Experimental results

composition, source, formation enthalpy [kJ/mol]
CoF2 (298 K), experimental, -692
CuCl2 (monoclinic), experimental, -206
"CuCr2O4 (tetragonal, 298 K)", experimental, -1293.3
FeCl3 (298 K), experimental, -404.6
"ThO2 (thorianite, 298 K)", experimental, -1226.4
Ba(ClO3)2 (298 K), experimental, -762.7
ZrBr3 (hexagonal), experimental, -632
CdS (298 K), experimental, -144.4